Measured properties

## Ge (diamond, drift, 300 K)
Measured results
hole mobility: 1800 cm²/(V s)